Experimental results

| formula | defect level above the valence band [meV], experimental |
|---|---|
| Ge (acceptor, ionization energy, for Al) | 10.8 |
| SiC (6H, acceptor, for Be) | 320 |
| SiC (P63mc, 4H, acceptor, average level, for B) | 330 |
| AlN (acceptor, approximate value, for Mg) | 510 |
| ZnO (acceptor, on Zn site, for Ag) | 200 |
| GaAs (acceptor, ground state 1S3/2, low temperature, epitaxial layers, for Zn) | 30.7 |
| ZnSe (acceptor, with central-cell correction, for Na, 4.2 K) | 102 |
| Si (A+ state of acceptor, binding of second hole (+/0), for Al) | 1.8 |
| GaP (acceptor, Ga site, for Cd) | 102.2 |
| GaAs (hole trap HB3, hole emission activation energy, LPE, for Fe) | 520 |
| GaN (shallow acceptor, Mg on Ga site, approximate, for Mg) | 200 |
| GaN (film, acceptor, optical ionization energy, for Mg) | 290 |